Measured properties

Cu2GeS3 (high-temperature, 300 K) by measurement -> thermal conductivity 1.2 W/(m K)
Sc (194 K) by measurement -> thermal conductivity 18 W/(m K)